V2AlC (211 MAX phase) | lab-measured | Poisson's ratio 0.2
Ca0.75Fe4Sb12 (Im-3, polycrystal, skutterudite, 99% dense, 298 K) | lab-measured | Poisson's ratio 0.25
RbI (Fm-3m, rock salt, Hill average of measured single-crystal constants, 298 K) | lab-measured | Poisson's ratio 0.303
U (polycrystal, as cast, 298 K) | lab-measured | Poisson's ratio 0.23
SiC (ceramic, alpha, sintered, 298 K) | lab-measured | Poisson's ratio 0.142
BC2N (polycrystal, cubic, nanocrystalline) | lab-measured | Poisson's ratio 0.149
Si (polycrystal, 300 K) | lab-measured | Poisson's ratio 0.222
Ag (Fm-3m, fcc) | lab-measured | Poisson's ratio 0.367
Al (Fm-3m, fcc, 99.5% purity) | lab-measured | Poisson's ratio 0.34
KCl (Fm-3m, sylvite) | lab-measured | Poisson's ratio 0.27
Si (approximate) | lab-measured | Poisson's ratio 0.23
SiC (ceramic, hot-pressed armor grade SiC-N, mixed 6H, 15R, 3C polytypes) | lab-measured | Poisson's ratio 0.165
YS (Fm-3m, NaCl type, transverse strain along [001], along [110]) | lab-measured | Poisson's ratio 0.033
AlN (ceramic, typical sintered body) | lab-measured | Poisson's ratio 0.24
NaF (polycrystal, cubic, polycrystal average from single-crystal data, 293 K) | lab-measured | Poisson's ratio 0.24
Sn (polycrystal, bct, Voigt average from single-crystal elastic constants) | lab-measured | Poisson's ratio 0.35